Values from experiment

Measurements on Tl4MnI6 (barely congruent) yield a melting point of 360 °C.
Measurements on Mo (Im-3m, bcc) yield a melting point of 2626 °C.
By experiment, one obtains for HF (solid) a melting point of -83.4 °C.
Measurements on Rh0.501Ni0.499 yield a melting point of 1565 °C.